Experimental results

## Cu (Fm-3m, fcc, 300 K)
Experimental results
thermal conductivity: 401 W/(m K)

## Ne (solid, 4.2 K)
Experimental results
thermal conductivity: 4.2 W/(m K)

## ZnO (ceramic, 0.5% porosity, 298 K)
Experimental results
thermal conductivity: 60 W/(m K)

## KI (sample pressed at 8000 atm, 83 K)
Experimental results
thermal conductivity: 12.1 W/(m K)

## Cu0.581Ni0.419 (constantan, nominal 60Cu-40Ni by weight, 293 K)
Experimental results
thermal conductivity: 22.7 W/(m K)

## TiC (cubic)
Experimental results
thermal conductivity: 36.4 W/(m K)

## Se (gray (trigonal), in the basal plane, 373 K)
Experimental results
thermal conductivity: 1.39 W/(m K)

## Ni (400 K)
Experimental results
thermal conductivity: 80.2 W/(m K)

## SiO2 (amorphous, 287 K)
Experimental results
thermal conductivity: 1.19 W/(m K)

## AlN (ceramic, hot-pressed, before annealing)
Experimental results
thermal conductivity: 152 W/(m K)

## UO2 (ceramic, 673 K)
Experimental results
thermal conductivity: 5.5 W/(m K)

## Cu0.903Zn0.097 (873 K)
Experimental results
thermal conductivity: 195.38 W/(m K)

## GaN (film, single-crystal film, 260 K)
Experimental results
thermal conductivity: 190 W/(m K)

## Sr (from fitted correlation, 200 K)
Experimental results
thermal conductivity: 40.451 W/(m K)

## Al2O3 (ceramic, 3-7% porosity, 293 K)
Experimental results
thermal conductivity: 28.8 W/(m K)

## C (Fd-3m, diamond, type IIa, representative values, 150 K)
Experimental results
thermal conductivity: 6020 W/(m K)